Reported measurements

composition & method & unit cell \\
\hline
CrN (orthorhombic, antiferromagnetic state, below Néel temperature) & experiment & a = 5.757 Å, b = 2.964 Å, c = 4.134 Å \\
Ag2HgSnS4 (wurtzite-stannite) & experiment & c = 6.71 Å \\
CuMnF5(H2O)7 (powder, monoclinic, 298 K) & experiment & a = 8.979 Å, b = 18.237 Å, c = 6.01 Å \\
PuP (Fm-3m, NaCl type) & experiment & a = 5.663 Å \\